formula	unit cell (experimental)
CoSc (Pm-3m, CsCl type)	a = 3.143 Å
MgCe6Si2S14 (hexagonal)	c = 5.707 Å
Sr2GaSbO6 (tetragonal)	a = 7.84 Å, c = 7.91 Å
Bi2Sr2Ca0.9Y0.1Cu2O8.23 (orthorhombic)	a = 5.408 Å, b = 5.416 Å, c = 30.807 Å
BaZrO3 (Pm-3m, cubic perovskite)	a = 4.181 Å
BaYb0.5Ta0.5O3 (Pm-3m, cubic perovskite)	a = 4.17 Å
U3Bi4 (I-43d, Th3P4 type)	a = 9.368 Å
VO2 (M1 (monoclinic MoO2 type), 321 K)	a = 5.754 Å, b = 4.525 Å, c = 5.378 Å